Experimental results

In the laboratory, Mg2Sn (703 K) shows a density of 3.481 g/cm³.

According to lab measurements, MnOTe (powder) has a density of 5.08 g/cm³.

In the laboratory, MoSi2 (I4/mmm, tetragonal C11, directly measured) shows a density of 6.3 g/cm³.

In the laboratory, Hg(SCN)2 (monoclinic) shows a density of 3.73 g/cm³.

In the laboratory, Mn8Tl8Hg2(Sb21Pb2Tl)S48 (tsygankoite, monoclinic, calculated from X-ray cell) shows a density of 5.45 g/cm³.

In the laboratory, MoO3 (rhombic (molybdite), 294 K) shows a density of 4.692 g/cm³.

In the laboratory, Ta2Si (given as specific gravity) shows a density of 13.54 g/cm³.

In the laboratory, Ca2Al1.5Mn1.5(SiO4)3OH (piemontite) shows a density of 3.49 g/cm³.